Values from experiment

Researchers measured Tm2O3 (ceramic, sintered 48 h at 1100 C, 373 to 573 K) and found that its linear thermal expansion coefficient is 7.1 10⁻⁶/K.
Researchers measured Ni0.76Al0.24 (1000 K) and found that its linear thermal expansion coefficient is 16.8 10⁻⁶/K.
When Ca2Th(Si8O20) (tetragonal, along c, 298 K) is measured, the linear thermal expansion coefficient is 1.4 10⁻⁶/K.
When Ti (140 K) is measured, the linear thermal expansion coefficient is 6.03 10⁻⁶/K.
Researchers measured CrN (1123 to 1313 K) and found that its linear thermal expansion coefficient is 7.5 10⁻⁶/K.
When LiNbO3 (mean linear coefficient, 673 to 1073 K) is measured, the linear thermal expansion coefficient is 12 10⁻⁶/K.
When Al2O3 (approximate) is measured, the linear thermal expansion coefficient is 9 10⁻⁶/K.
Researchers measured UO2 (Fm-3m, fluorite, 298 to 773 K) and found that its linear thermal expansion coefficient is 9.47 10⁻⁶/K.
When Fe3C (cementite) is measured, the linear thermal expansion coefficient is 12.5 10⁻⁶/K.
Researchers measured S and found that its linear thermal expansion coefficient is 80 10⁻⁶/K.
When LiYF4 (I41/a, scheelite, Nd-doped laser crystal, along a) is measured, the linear thermal expansion coefficient is 13 10⁻⁶/K.
Researchers measured InP (298 K) and found that its linear thermal expansion coefficient is 4.3 10⁻⁶/K.